By experiment, one obtains for Fe2O3 (maghemite, against metallic Fe, octahedral B site, for Fe, 298 K) an isomer shift of 0.36 mm/s.
By experiment, one obtains for Fe2O3 (R-3c, powder, hematite, relative to alpha-Fe, natural sample, for Fe, 110 K) an isomer shift of 0.52 mm/s.
Measurements on Ba0.4La0.6CoO3 (relative to Fe metal; low-energy line, low-spin trivalent and tetravalent sites, for Fe, 295 K) yield an isomer shift of 0.12 mm/s.
By experiment, one obtains for LiSn (relative to BaSnO3, 1a site, for Sn, 298 K) an isomer shift of 2.4 mm/s.
Measurements on InSb (relative to SnO2 (121mSn source), for Sb) yield an isomer shift of -8.6 mm/s.
Measurements on KAl3Si3O10(OH)2 (muscovite, relative to Fe metal; Fe3+ impurity, typical value, for Fe, 298 K) yield an isomer shift of 0.4 mm/s.
By experiment, one obtains for N2H6FeF5 (powder, relative to metallic iron at 293 K, for Fe, 300 K) an isomer shift of 0.47 mm/s.
Measurements on EuF2 (151Eu, Eu2+, against Eu2O3, for Eu, 298 K) yield an isomer shift of -14 mm/s.
By experiment, one obtains for FeOOH (goethite (α), relative to iron metal, for Fe, 297 K) an isomer shift of 0.37 mm/s.
By experiment, one obtains for FeFe(CN)6 (low-spin Fe(III) site, relative to iron metal at room temperature, for Fe, 77 K) an isomer shift of -0.06 mm/s.
By experiment, one obtains for SbCl5 (relative to Ca121mSnO3 at 4.2 K, for Sb, 4.2 K) an isomer shift of -3.4 mm/s.
By experiment, one obtains for YCo3FeB (2c site, relative to alpha-Fe, for Fe, 78 K) an isomer shift of -0.016 mm/s.
Measurements on PdMnSb (relative to SnO2 source, for Sb) yield an isomer shift of -7.5 mm/s.
By experiment, one obtains for Mg0.914Fe0.076Al1.999O4 (Fd-3m, spinel, vs room-temperature alpha-iron; Fe2+, smaller-splitting doublet; quenched from 1000 C, for Fe, 160 K) an isomer shift of 1 mm/s.
Measurements on SnNb5Se9 (powder, relative to BaSnO3; non-superconducting sample, for Sn, 298 K) yield an isomer shift of 3.6 mm/s.
By experiment, one obtains for Fe(CNH)4(CN)2 (centre shift relative to sodium nitroprusside, low-spin Fe(II), for Fe) an isomer shift of 0.16 mm/s.